Reported measurements

When Pd is measured, the heat of fusion is 4 kcal/mol.
When GaAs is measured, the heat of fusion is 19 kcal/mol.